Experimental results

compound, source, unit cell
"BaHg (Pm-3m, CsCl type)", lab-measured, a = 4.13 Å
"CeP (Fm-3m, B1)", lab-measured, a = 5.93 Å
LiCe3SiS7 (hexagonal), lab-measured, "a = 10.25 Å, c = 5.72 Å"
"H2Si2O5 (orthorhombic, Pmnb)", lab-measured, "a = 7.47 Å, b = 11.94 Å, c = 4.91 Å"
"ErCoO3 (orthorhombic perovskite, Pbnm)", lab-measured, "a = 5.12 Å, b = 5.42 Å, c = 7.35 Å"
"Cr3C2 (D5_10, axis setting with shortest axis c)", lab-measured, "a = 11.46 Å, b = 5.52 Å, c = 2.82 Å"
"PmOI (P4/nmm, PbFCl type)", lab-measured, "a = 4 Å, c = 9.18 Å"
Na6PbO4 (I-43m), lab-measured, a = 11.91 Å
SiO2 (quartz), lab-measured, "a = 4.9 Å, c = 5.39 Å"
AlPO4(H2O)2 (variscite), lab-measured, "a = 9.87 Å, b = 9.57 Å, c = 8.52 Å"
Hg3(CO3)(OH)(H2O)2 (peterbaylissite), lab-measured, "a = 11.13 Å, b = 11.14 Å, c = 10.72 Å"
"HfFe7.2Al4.8 (I4/mmm, ThMn12 type, 37 at% Al end of homogeneity range)", lab-measured, a = 8.5 Å
"Tb2S3 (I-43d, γ, Th3P4-defect structure)", lab-measured, a = 8.34 Å
"Ce4As3 (I-43d, anti-Th3P4 type)", lab-measured, a = 9.05 Å
"Sr2IrO4 (I41/acd, K2NiF4-related, tetragonal, approximate, rounded value)", lab-measured, "a = 5.5 Å, c = 26 Å"
"BaNa0.25Ta0.75O3 (perovskite, pseudocubic subcell, cube root of volume per formula unit)", lab-measured, a = 4.14 Å
FePO4(H2O)2 (strengite), lab-measured, "a = 10.07 Å, b = 9.82 Å, c = 8.67 Å"
"NbN (Fm-3m, B1)", lab-measured, a = 4.38 Å
"SiC (P63mc, 6H)", lab-measured, c = 15 Å
Na2Ca2Al6Si9O30(H2O)8 (mesolite), lab-measured, a = 56.7 Å
Li2S2O6(H2O)2 (orthorhombic), lab-measured, "a = 10.15 Å, b = 10.43 Å, c = 5.99 Å"
Na2VF5O (Fm-3m), lab-measured, a = 8.45 Å
Mg0.2Mn0.8Fe2O4, lab-measured, a = 8.48 Å
"Li2B12H12 (Pa-3, powder, cubic)", lab-measured, a = 9.58 Å